By experiment, one obtains for As2S3 (optical absorption and reflectivity) a smallest direct gap of 2.9 eV. By experiment, one obtains for AlSb (F-43m, sphalerite) a smallest direct gap of 2.4 eV. Measurements on LiNbO3 (direct transition, 298 K) yield a smallest direct gap of 4.0 eV. By experiment, one obtains for SnS (film, orthorhombic, chemical bath deposited at 27 °C) a smallest direct gap of 1.4 eV.